Laboratory data

Experiment gives NaNbO3 (powder, R orthorhombic, Pmmn, 693 K) a unit cell of a = 7.844 Å, b = 7.846 Å, c = 7.857 Å.
Experiment gives EuPt4Ge12 (Im-3, filled skutterudite) a unit cell of a = 8.636 Å.
Experiment gives Ga0.83In0.17As (film) a unit cell of a = 5.723 Å.
Experiment gives Ge (P41212, γ, tP12, metastable, recovered to atmospheric pressure from above 12 GPa, 298 K) a unit cell of a = 5.93 Å, c = 6.98 Å.
Experiment gives Na3Zr2PSi2O12 (powder, monoclinic) a unit cell of a = 15.6 Å.
Experiment gives Gd2Co7B3 (P6/mmm, 298 K) a unit cell of a = 5.078 Å.
Experiments find that Zn3In2S6 (hexagonal) has a unit cell of c = 18.5 Å.
Experiments find that PuHg4 (UHg4 type, pseudo bcc, pseudo unit cell) has a unit cell of a = 3.61 Å.
Experiments find that Mn23C6 (Cr23C6 type) has a unit cell of a = 10.61 Å.
Experiment gives Zn0.97Cr0.02Co0.01O (P63mc, film, wurtzite, nominal dopant content) a unit cell of a = 3.25 Å, c = 5.2 Å.
Experiments find that Ta4AlC3 (β (413 MAX phase)) has a unit cell of a = 3.087 Å, c = 23.7 Å.
Experiment gives AgCs2Bi(NO2)6 (Fm-3, K3Co(NO2)6 type) a unit cell of a = 11.19 Å.
Experiment gives Ag0.25Te0.75 (Pm-3m, simple cubic, metastable phase) a unit cell of a = 3.06 Å.
Experiments find that KGe (cP64) has a unit cell of a = 12.78 Å.
Experiments find that LuB6 (Pm-3m, cubic, CsCl type) has a unit cell of a = 4.12 Å.
Experiment gives Rh (fcc) a unit cell of a = 3.81 Å.
Experiment gives KSnS2 (R3m) a unit cell of a = 3.67 Å, c = 25.61 Å.
Experiment gives Yb2Ni2Al (Mo2NiB2 type) a unit cell of b = 8.314 Å, c = 4.087 Å.
Experiments find that CaFe2O4 has a unit cell of a = 9.16 Å.
Experiment gives AgCrSnSe4 (Fd-3m, spinel) a unit cell of a = 10.97 Å.
Experiment gives Rb2NaBiF6 (Fm-3m, cubic elpasolite) a unit cell of a = 9.003 Å.
Experiment gives Cr5Te6 (powder, I2/m setting, 4.2 K) a unit cell of a = 6.857 Å, b = 3.954 Å, c = 12.272 Å.
Experiments find that Li3ZrSe3 has a unit cell of b = 3.76 Å, c = 9.68 Å.
Experiments find that In2Mo6Te6 (P63/m) has a unit cell of c = 4.591 Å.
Experiment gives Fe2O3 (maghemite (γ, cubic)) a unit cell of a = 8.337 Å.
Experiment gives NdCrO3 (perovskite, cubic or pseudocubic cell) a unit cell of a = 3.835 Å.
Experiments find that ZnO (P63mc, powder, wurtzite, hydrothermally grown submicron rods) has a unit cell of a = 3.251 Å, c = 5.208 Å.
Experiments find that CdMg (oP4) has a unit cell of a = 5 Å.
Experiment gives Co2.33Sb0.67O4 (Fd-3m, spinel) a unit cell of a = 8.523 Å.
Experiments find that Al (fcc) has a unit cell of a = 4.02 Å.
Experiments find that Al2O(SiO4) (andalusite) has a unit cell of a = 7.798 Å, b = 7.903 Å, c = 5.556 Å.
Experiments find that Ce2(SO4)3(H2O)8 has a unit cell of a = 9.926 Å, b = 9.513 Å, c = 17.329 Å.